Experimental results

- Pb5Fe2(VO4)2O4 (heyite): unit cell (experimental) a = 8.91 Å, b = 6.02 Å, c = 7.73 Å
- Ca4Mg(AsB6O11(OH)6)2(H2O)14 (teruggite): unit cell (experimental) a = 15.68 Å, b = 19.92 Å, c = 6.25 Å
- Li2TiO3 (Fd-3m): unit cell (experimental) a = 8.3 Å
- TbCr3S6 (orthorhombic): unit cell (experimental) a = 12.76 Å, b = 10.95 Å, c = 10.6 Å
- Cu2GeS3 (α, tetragonal): unit cell (experimental) a = 5.32 Å
- Mg2SiO4 (olivine, 1173 K): unit cell (experimental) a = 4.79 Å, b = 10.36 Å, c = 6.06 Å
- TiBr3 (R-3, BiI3 type): unit cell (experimental) c = 18.7 Å
- CaFe2As2 (I4/mmm, tetragonal, 175 K): unit cell (experimental) a = 3.91 Å, c = 11.67 Å
- Fe2C (hexagonal): unit cell (experimental) a = 2.76 Å, c = 4.35 Å
- Li3GaF6 (α, cryolite-related orthorhombic): unit cell (experimental) a = 9.6 Å, b = 8.38 Å, c = 4.97 Å
- NdB6 (Pm-3m, CaB6 type): unit cell (experimental) a = 4.13 Å
- KAl2(PO4)2(OH)(H2O)2 (tinsleyite, natural crystal containing some Fe and Mn): unit cell (experimental) a = 9.6 Å, b = 9.53 Å
- K2ThO3 (monoclinic, Li2TiO3 type): unit cell (experimental) a = 6.41 Å, b = 11.09 Å, c = 12.72 Å
- CdCe2Se4 (I-43d, Th3P4 type): unit cell (experimental) a = 8.94 Å
- Ag0.82La3GeS7 (hexagonal, along c): unit cell (experimental) c = 5.83 Å
- CuSeO3: unit cell (experimental) a = 5.95 Å, b = 7.01 Å, c = 12.23 Å
- Fe2F5(H2O)2 (inverse weberite, 298 K): unit cell (experimental) a = 7.49 Å
- PuPd3 (Pm-3m, AuCu3 type): unit cell (experimental) a = 4.1 Å
- Al7.9Si1.1N8.1O1.9 (27R): unit cell (experimental) a = 3.06 Å
- Hg0.75Re0.25Sr2Ca2Cu3O8 (Hg-1223, as prepared, orthorhombic, subcell parameter): unit cell (experimental) c = 15.17 Å
- Bi2WO6 (russellite): unit cell (experimental) a = 5.46 Å, b = 5.44 Å, c = 16.43 Å
- PrAu1.2Ga2.8 (I4/mmm, Al4Ba type): unit cell (experimental) a = 4.31 Å, c = 10.7 Å
- NiSi (B31, Pbnm setting): unit cell (experimental) a = 5.62 Å, b = 5.18 Å, c = 3.34 Å
- KMg0.5(H2P2O7)(H2O) (triclinic): unit cell (experimental) a = 6.86 Å, b = 7.36 Å, c = 7.62 Å